By experiment, one obtains for ThSi2 (I41/amd, ThSi2 type (tI12)) a unit cell of a = 4.134 Å, c = 14.375 Å.
By experiment, one obtains for CeAl4 (I4/mmm, D1_3 type, body-centred tetragonal) a unit cell of a = 4.374 Å, c = 10.12 Å.
Measurements on Rh2(SO4)3(H2O)2 (153 K) yield a unit cell of a = 9.205 Å, b = 12.445 Å, c = 8.334 Å.
Measurements on CoNb2O6 (columbite) yield a unit cell of a = 14.148 Å, b = 5.712 Å, c = 5.045 Å.
By experiment, one obtains for Cs6W5P2O23(H2O)7.5 (173 K) a unit cell of a = 13.009 Å, b = 15.974 Å, c = 17.087 Å.
Measurements on TaV2 (Fd-3m, MgCu2 type) yield a unit cell of a = 7.16 Å.
Measurements on CaLi0.5Re0.5O3 (perovskite, pseudocubic subcell, cube root of volume per formula unit) yield a unit cell of a = 3.915 Å.
Measurements on Tb0.2Dy0.8Al2 yield a unit cell of a = 7.84 Å.